Laboratory data

Researchers measured WC (P-6m2, α-WC, along c) and found that its linear thermal expansion coefficient is 4.9 10⁻⁶/K.
When Ti (P63/mmc, α (cph), along a, 298 to 973 K) is measured, the linear thermal expansion coefficient is 9.6 10⁻⁶/K.
Researchers measured Y2W3O12 (orthorhombic, along c, 323 to 973 K) and found that its linear thermal expansion coefficient is -7.1 10⁻⁶/K.
When Al2O3 (ceramic, 99.5% purity, 298 to 573 K) is measured, the linear thermal expansion coefficient is 6.6 10⁻⁶/K.